Reported measurements

composition, source, Néel temperature [K]
MnO (cubic (fcc)), lab-measured, 122